Laboratory data

When BaTiO3 (ceramic, 0.05 wt% Er additive, at 1 kHz, 300 K) is measured, the static permittivity is 1349.
Researchers measured Ba0.4Sr0.6TiO3 (film, at 1 MHz, annealed, on MgO, 300 K) and found that its static permittivity is 2290.
Researchers measured PbNb2O6 (ceramic, orthorhombic, poled, 89.5% dense) and found that its static permittivity is 390.
When (Bi0.5Na0.5TiO3)0.77(Bi0.5K0.5TiO3)0.23 (at 1 kHz, 1 mol% Bi2O3 added) is measured, the static permittivity is 1261.
Researchers measured NH4H2PO4 (45-deg z-cut plate, along c) and found that its static permittivity is 14.
Researchers measured LiTaO3 (along c, 80 K) and found that its static permittivity is 34.1.
Researchers measured CaTiO3 (ceramic, perovskite, at 1 MHz, fired at 1400 C, 298 K) and found that its static permittivity is 143.
When Ba3MgSb2O9 (ceramic, at 5.1 GHz) is measured, the static permittivity is 21.5.
When ZnCu2Nb2O8 (ceramic, at microwave frequency) is measured, the static permittivity is 16.7.
When TiO2 (P42/mnm, rutile) is measured, the static permittivity is 114.
Researchers measured BaTiO3 (film, perovskite, at 1 kHz, 0.50 um sol-gel polycrystalline film on BaPbO3, grains below 0.05 um, 293 K) and found that its static permittivity is 280.
Researchers measured SiC (wurtzite, 298 K) and found that its static permittivity is 10.
When La0.933Mg0.4Ti0.6O3 (ceramic, at microwave frequency) is measured, the static permittivity is 31.
When Pb(Ti0.48Zr0.52)O3 (ceramic, poled, perpendicular to poling axis, constant stress (free)) is measured, the static permittivity is 1180.
Researchers measured SiO2 (quartz, effective value for high-frequency thickness-mode transducer, in the basal plane) and found that its static permittivity is 4.58.
When BaTi4O9 (ceramic, microwave, co-precipitation, sintered 1300 C) is measured, the static permittivity is 38.
Researchers measured K0.5Bi0.5TiO3 (ceramic, tetragonal, at 10 kHz, lossy, tan delta 0.512, 298 K) and found that its static permittivity is 511.
Researchers measured (Bi1.5Zn0.5)(Zn0.5Nb1.5)O7 (Fd-3m, film, cubic pyrochlore, sol-gel film fired at 750 °C) and found that its static permittivity is 150.
Researchers measured Al2O3 (at 3.6-3.8 GHz, 973 K) and found that its static permittivity is 10.
When NaCl (Fm-3m, rock salt, static or low frequency) is measured, the static permittivity is 6.12.
Researchers measured CaLi0.3Nb0.6Zr0.1O3 (ceramic, microwave frequency, oxygen-deficient (O3-delta)) and found that its static permittivity is 30.
Researchers measured CuBr (ZnS structure) and found that its static permittivity is 6.6.
When CdTe (F-43m, zincblende, 300 K) is measured, the static permittivity is 11.
Researchers measured Ba3.75Nd9.5Ti18O54 (ceramic, at microwave frequencies) and found that its static permittivity is 86.
When SiO2 (amorphous, at 60 Hz) is measured, the static permittivity is 3.8.
When HfO2 (film) is measured, the static permittivity is 26.
Researchers measured NH4H2PO4 (in the basal plane) and found that its static permittivity is 57.6.
Researchers measured AgCNO (fulminate) and found that its static permittivity is 11.8.
Researchers measured Pb(Zn0.3333Nb0.6667)O3 (rhombohedral perovskite, constant stress, poled along measurement direction, along [001]) and found that its static permittivity is 3600.
When NaCl (rock salt) is measured, the static permittivity is 6.12.
When CaWO4 (I41/a, ceramic, scheelite, at microwave frequency) is measured, the static permittivity is 8.7.
When Na0.65Ca0.35Al1.35Si2.65O8 (plagioclase, radio frequencies, natural mineral) is measured, the static permittivity is 6.2.